Experimental results

Si (undoped bulk, approximate, 298 K) was studied experimentally, and its electron mobility equals 1400 cm²/(V s).
Ga2O3 (8.9e+17 carriers per cm³, β, optical mobility from plasma broadening, taking m*=0.28; n-type, unintentionally doped, along b) was studied experimentally, and its electron mobility equals 37 cm²/(V s).
As measured, In2O3 (film, 3.3e+21 carriers per cm³, Sn-doped (10 wt% SnO2), degenerate n-type, pulsed laser deposited on flat glass, Hall, 298 K) is found to have an electron mobility of 10.6 cm²/(V s).
As measured, ZnO (film, 8.7e+20 carriers per cm³, Ga-doped, pulsed laser deposited at 300 C, Hall) is found to have an electron mobility of 18 cm²/(V s).
As measured, GaSb (film, Te-doped n-type, 5e17-1e18 cm-3, maximum achieved, approximate) is found to have an electron mobility of 2000 cm²/(V s).
As measured, Sn (Fd-3m, α (grey tin), diamond structure) is found to have an electron mobility of 3000 cm²/(V s).
AlSb (pulled, est. impurities 2e17 cm-3, 77 K) was studied experimentally, and its electron mobility equals 360 cm²/(V s).
B (β, 300 K) was studied experimentally, and its electron mobility equals 1 cm²/(V s).
InAs (film, n-type, 5e15 to 1e16 per cm3, single-crystal epitaxial film 50-150 um thick, 77 K) was studied experimentally, and its electron mobility equals 120000 cm²/(V s).
As measured, C (Fd-3m, diamond, 300 K) is found to have an electron mobility of 2800 cm²/(V s).
ZnO (film, 1.2e+18 carriers per cm³, spin-coated sol-gel film, annealed in H2/N2 then Zn at 400 C, Hall, 300 K) was studied experimentally, and its electron mobility equals 29.4 cm²/(V s).
As measured, CdS (P63mc, wurtzite, purest samples, 298 K) is found to have an electron mobility of 350 cm²/(V s).
As measured, CdO (film, film on glass, poor crystal quality) is found to have an electron mobility of 27 cm²/(V s).
ZnO (P63mc, wurtzite, bulk) was studied experimentally, and its electron mobility equals 200 cm²/(V s).
Ga0.926Ge0.074N0.966 (film, 2.1e+17 carriers per cm³, wurtzite, n-type, polycrystalline, sputtered at 200 C, 120 W, Hall) was studied experimentally, and its electron mobility equals 17 cm²/(V s).
As measured, NbO2 (low-temperature phase (distorted rutile), polaron, in the basal plane, drift, 435 K) is found to have an electron mobility of 0.079 cm²/(V s).
ZnS (hexagonal, approximate, range 110-140, some samples chlorine-doped, Hall, 300 K) was studied experimentally, and its electron mobility equals 120 cm²/(V s).
As measured, In2O3 (film, 1% H-doped, magnetron sputtered) is found to have an electron mobility of 115.3 cm²/(V s).
Ge (impurity concentration 1e14 cm-3, 300 K) was studied experimentally, and its electron mobility equals 3600 cm²/(V s).
As measured, BaSnO3 (film, 7.2e+19 carriers per cm³, perovskite, La-doped, 30 nm MBE film on PrScO3) is found to have an electron mobility of 150 cm²/(V s).
Ge (Fd-3m, diamond) was studied experimentally, and its electron mobility equals 3850 cm²/(V s).
Bi2Te3 (film, 1e+20 carriers per cm³, n-type, (001)-oriented layered PLD film, 298 K) was studied experimentally, and its electron mobility equals 90.6 cm²/(V s).
As measured, Al0.7Ga0.3N (film, 2.4e+18 carriers per cm³, n-type, Si-doped, pseudomorphic on AlN, Hall) is found to have an electron mobility of 62 cm²/(V s).
SiC (P63mc, 1e+16 carriers per cm³, 4H, donor density 1e16 cm-3, along c) was studied experimentally, and its electron mobility equals 800 cm²/(V s).
As measured, GaAs (film, 4.3e+14 carriers per cm³, 4.25 um thick layer, Hall, 70 K) is found to have an electron mobility of 62000 cm²/(V s).
As measured, SiC (R3m, 15R, n-type) is found to have an electron mobility of 456 cm²/(V s).
ZnO (film, doped with about 0.20 at.% F, ALD film grown at 140 C, Hall) was studied experimentally, and its electron mobility equals 43.66 cm²/(V s).
ZnO (P63mc, film, 9.5e+19 carriers per cm³, wurtzite, Al-doped) was studied experimentally, and its electron mobility equals 26.8 cm²/(V s).
Ga0.5In0.5Sb (polycrystal, 5.5e+18 carriers per cm³, Te-doped, 300 K) was studied experimentally, and its electron mobility equals 1577 cm²/(V s).
As measured, ZnO (film, 5e+20 carriers per cm³, approximate, spray-pyrolysed polycrystalline film, grain-boundary limited) is found to have an electron mobility of 15 cm²/(V s).
As measured, ZnIn2S4 is found to have an electron mobility of 19 cm²/(V s).
In0.53Ga0.47As (film, 3e+16 carriers per cm³, not intentionally doped, n-type, LPE on semi-insulating InP, Hall, 300 K) was studied experimentally, and its electron mobility equals 8800 cm²/(V s).